In the laboratory, Li (Im-3m, bcc, 298 K) shows a Poisson's ratio of 0.36.